As measured, Ti0.75V0.25 is found to have a superconducting temperature of 5.3 K.
Nb6Sn5 (rhomb.) was studied experimentally, and its superconducting temperature equals 2.07 K.
As measured, Tl2Ba2CuO6 (Tl2201, reduced in argon at ~550 C, slightly oxygen-poorer than nominal) is found to have a superconducting temperature of 85 K.
Bi2Sr2CaCu2O8 (film, 2212, zero resistance, film with c = 30.8 A and about 20% of a second 2212 phase, oxygen content not determined) was studied experimentally, and its superconducting temperature equals 78 K.
SmBa2Cu3O7 (orthorhombic 1-2-3, zero resistance) was studied experimentally, and its superconducting temperature equals 88.3 K.
Bi2Sr2CaCu2O8 (film, 2212, zero resistance, 3000 A thick film) was studied experimentally, and its superconducting temperature equals 88.5 K.
Nb3Al0.95Be0.05 was studied experimentally, and its superconducting temperature equals 19.6 K.
As measured, Re70Mo30 (amorphous, film, sputtered) is found to have a superconducting temperature of 7.62 K.